Rb0.88Mn(Fe(CN)6)0.96(H2O)0.5 (I-4m2, powder, low-temperature phase, tetragonal, before light irradiation, 200 Oe) | experimental | Curie temperature 12 K
NdOs4As12 (zero field) | experimental | Curie temperature 1.1 K
ErFe7.4Mn4.6 (I4/mmm, ThMn12 type, in 50 Oe) | experimental | Curie temperature 128 K
FeBe2 (P63/mmc, MgZn2 type (C14)) | experimental | Curie temperature 795 K